Values from experiment

## Sn (tetragonal, along c, 293 K)
Measured results
resistivity: 14.3 μΩ cm

## W (hard drawn, 273 K)
Measured results
resistivity: 5.49 μΩ cm

## Ti
Measured results
resistivity: 43.478 μΩ cm

## Pd (273 K)
Measured results
resistivity: 9.1 μΩ cm

## Fe0.961Si0.039 (nominal 2% Si by weight)
Measured results
resistivity: 41 μΩ cm

## Fe0.311Ni0.689 (400 K)
Measured results
resistivity: 27.4 μΩ cm

## Na (293 K)
Measured results
resistivity: 4.9 μΩ cm

## MoSi2 (film, co-sputtered, sintered at 1000 C)
Measured results
resistivity: 100 μΩ cm

## Pt (fcc, 293 K)
Measured results
resistivity: 9.83 μΩ cm

## Cr2N (293 K)
Measured results
resistivity: 84 μΩ cm

## NiSi2 (film, epitaxial on Si)
Measured results
resistivity: 30 μΩ cm

## NbB2 (probably sintered sample, 298 K)
Measured results
resistivity: 12 μΩ cm